composition, source, unit cell
"Fe2O3 (γ, spinel, 293 K)", measured, a = 8.34 Å
"Ba0.6K0.4BiO3 (Pm-3m, cubic perovskite)", measured, a = 4.293 Å